Laboratory data

Experiments find that Ni0.75Mn0.25O (fcc) has a unit cell of a = 4.21 Å.
Experiments find that NbC (face-centred cubic) has a unit cell of a = 4.47 Å.